Experimental results

composition & method & static permittivity \\
\hline
BaTiO3 (in the basal plane) & experiment & 3000 \\
K0.9Ba0.1Ga1.1Ge2.9O8 (C2/m, ceramic, microwave, at ~13 GHz) & experiment & 6.6 \\
NH3 (solid, 183 K) & experiment & 4.01 \\
SiO2 (quartz, X cut, clamped (constant strain), along a) & experiment & 4.5 \\
Pb(Zr0.4Ti0.4Zn0.02613Ni0.00653Li0.0105Mn0.02Nb0.12315Sb0.01368)O3 (ceramic, constant stress, poled, sintered 1200 C) & experiment & 739 \\
Al2O3 (ceramic, 99.9% Al2O3, at 10 GHz, 298 K) & experiment & 9.6 \\
Ca0.7Sm0.3Ti0.7Al0.3O3 (ceramic, microwave frequency) & experiment & 45 \\
GaP (labelled high frequency) & experiment & 11.1 \\
Bi4(SiO4)3 (ceramic, at 15 GHz, tape sintered at 900 C) & experiment & 13.3 \\
Lu2O3 (polycrystal, 298 K) & experiment & 12.9 \\
K3Li2Ta2.3Nb2.7O15 (tetragonal tungsten bronze, along c, 298 K) & experiment & 356 \\
CaSO4(H2O)2 (gypsum, along principal axis 3) & experiment & 5.4 \\
Si (approximate value) & experiment & 12 \\
PbTe (approximate value) & experiment & 360 \\
SiO2 (quartz, electromagnetic well-logging value) & experiment & 4.65 \\
Ba3La4Ti6O21 (ceramic, microwave frequency) & experiment & 63 \\